Measured properties

[measured] Ni: vacancy formation energy = 1.79 eV
[measured] La0.6Sr0.4Co0.2Fe0.8O3 (apparent enthalpy from Arrhenius plot of equilibrium vacancy concentration in air, for O): vacancy formation energy = 1.01 eV
[measured] Au (single vacancy, from self-diffusion and thermal expansion data): vacancy formation energy = 0.87 eV
[measured] Sn (single-vacancy assignment uncertain): vacancy formation energy = 0.51 eV